Reported measurements

Task: give the experimental result for Al2SiO4F2 (topaz).
Answer: density 3.56 g/cm³

Task: give the experimental result for (Mn0.04Fe0.77Mg0.12Ca0.08)3Al2Si3O12 (Ia-3d, garnet).
Answer: density 4.06 g/cm³

Q: What density has been measured for NaBa2SnS4Cl (tetragonal, calculated from X-ray cell)?
A: 3.991 g/cm³.

Task: give the experimental result for Li2CO3 (C2/c, monoclinic).
Answer: density 2.111 g/cm³